Laboratory data

NaCl (rock salt) by measurement -> static permittivity 5.85
Ba3MnTa2O9 (ceramic, perovskite, 11.4 GHz, annealed in N2) by measurement -> static permittivity 22